Values from experiment

formula, source, refractive index
"HIO3 (at 600 nm, α, greatest principal value)", lab-measured, 1.9922
"Al6Si2O13 (at 589 nm, mullite, natural, minor Ti and Fe, least principal value)", lab-measured, 1.651
"Na2SnS3(H2O)8 (at 589 nm, least principal value)", lab-measured, 1.605
"SiO2 (at 589 nm, quartz, mean index)", lab-measured, 1.55
Gd3Al2Ga3O12 (Ce-doped), lab-measured, 1.93
"CaSO4 (Cmcm, at 589 nm, anhydrite, middle principal value, 373 K)", lab-measured, 1.5754
"ZnTe (at 2060 nm, 298 K)", lab-measured, 2.71
"ZnTe (F-43m, at 1240 nm, zincblende)", lab-measured, 2.76